Experimental results

Experiment gives Al (isotropic elastic moduli) a shear modulus of 29 GPa.
Experiment gives Mg (80 K) a shear modulus of 19 GPa.
Experiments find that BeO (ceramic, not fully dense, 2.84 g/cm3) has a shear modulus of 143 GPa.
Experiments find that Cu2O (Pn-3m, cuprite) has a shear modulus of 10 GPa.
Experiment gives Cu (220 K) a shear modulus of 49 GPa.
Experiments find that Y3Al5O12 ((111) face) has a shear modulus of 114 GPa.
Experiments find that Mg2SiO4 (Pnma, forsterite, 298 K) has a shear modulus of 82 GPa.
Experiments find that Mo (polycrystal, bcc) has a shear modulus of 125 GPa.
Experiments find that FeAl2O4 (Fd-3m, spinel, Hill average from single-crystal constants, 298 K) has a shear modulus of 84 GPa.
Experiment gives SiC (ceramic, sintered, 773 K) a shear modulus of 174 GPa.
Experiment gives Al (annealed, 298 K) a shear modulus of 25 GPa.
Experiment gives MgSiO3 (orthorhombic perovskite, Hill average from single-crystal moduli) a shear modulus of 184 GPa.
Experiments find that BaTiO3 (polycrystal, tetragonal, polycrystal average from single-crystal data, 293 K) has a shear modulus of 67 GPa.
Experiment gives B13C2 a shear modulus of 203 GPa.
Experiment gives C (Fd-3m, diamond) a shear modulus of 505 GPa.
Experiments find that BeO (P63mc, wurtzite) has a shear modulus of 167 GPa.
Experiments find that Pd77.5Cu6Si16.5 (amorphous) has a shear modulus of 34 GPa.
Experiments find that Sr (isotropic aggregate, extrapolated to 0 K, averaged literature data, 0 K) has a shear modulus of 7.8 GPa.
Experiment gives Fe (along [100]) a shear modulus of 116 GPa.
Experiments find that Fe (120 K) has a shear modulus of 86 GPa.
Experiments find that Er (hcp) has a shear modulus of 30 GPa.
Experiments find that Al (fcc, 298 K) has a shear modulus of 26 GPa.
Experiments find that Al2O3 (ceramic, 99.9% pure, sintered) has a shear modulus of 159 GPa.
Experiment gives Be (hcp) a shear modulus of 160 GPa.